compound, source, refractive index
"LiAlSi4O10 (P2/c, at 589 nm, petalite, middle principal value)", lab-measured, 1.5
Ag (at 3000 nm), lab-measured, 1.6
"Na2Ti2Si2O9 (at 589 nm, ramsayite, single listed index)", lab-measured, 2
"Mg5(BO3)O(OH)5(H2O)2 (at 589 nm, wightmanite, single value for biaxial crystal)", lab-measured, 1.6
"SiO2 (at 434.047 nm, quartz, absolute index (relative to vacuum), along c, 578 K)", lab-measured, 1.6
"Al2O3 (at 590 nm, sapphire)", lab-measured, 1.8
"Mn4Mg(AsO4)2(OH)4(H2O)4 (P21/c, at 589 nm, akrochordite, least principal value)", lab-measured, 1.7
"CaSO4 (at 589 nm, anhydrite II, least principal value)", lab-measured, 1.6